Experimental results

In the laboratory, GaSe (298 K) shows a formation enthalpy of -35 kcal/mol.
In the laboratory, TaC0.507 (recalculated with newer Ta2O5 formation heat, 298 K) shows a formation enthalpy of -24.9 kcal/mol.
In the laboratory, CoSn (298 K) shows a formation enthalpy of -7 kcal/mol.
According to lab measurements, ZrCl (298.15 K) has a formation enthalpy of -63 kcal/mol.
According to lab measurements, PdHg has a formation enthalpy of -11.3 kcal/mol.
In the laboratory, Zr5Si3 (298 K) shows a formation enthalpy of -146.7 kcal/mol.
According to lab measurements, Sr3(PO4)2 (298 K) has a formation enthalpy of -987.3 kcal/mol.
According to lab measurements, Na2O (298 K) has a formation enthalpy of -99 kcal/mol.
According to lab measurements, Ba(H2PO2)2 (298 K) has a formation enthalpy of -421.2 kcal/mol.
In the laboratory, C24K (298 K) shows a formation enthalpy of -16.6 kcal/mol.
According to lab measurements, NbBr5 has a formation enthalpy of -133.9 kcal/mol.
According to lab measurements, UO2 (298 K) has a formation enthalpy of -259.2 kcal/mol.
In the laboratory, Al2O3 (corundum (α), 298 K) shows a formation enthalpy of -399.09 kcal/mol.
In the laboratory, KF(H2O)4 (298 K) shows a formation enthalpy of -418 kcal/mol.
According to lab measurements, KH has a formation enthalpy of -14 kcal/mol.
According to lab measurements, TaOCl2 (298 K) has a formation enthalpy of -188 kcal/mol.
In the laboratory, TlF shows a formation enthalpy of -77.1 kcal/mol.
According to lab measurements, CrCl2(H2O)2 (298 K) has a formation enthalpy of -237 kcal/mol.
In the laboratory, CrF3 (298 K) shows a formation enthalpy of -277 kcal/mol.
According to lab measurements, CoS (α, 298 K) has a formation enthalpy of -19.8 kcal/mol.
In the laboratory, ZnCO3 (298 K) shows a formation enthalpy of -194.2 kcal/mol.
According to lab measurements, Mg2Sn (298 K) has a formation enthalpy of -19.25 kcal/mol.
In the laboratory, BaO shows a formation enthalpy of -131.3 kcal/mol.
In the laboratory, NaClO4 (II) shows a formation enthalpy of -92.18 kcal/mol.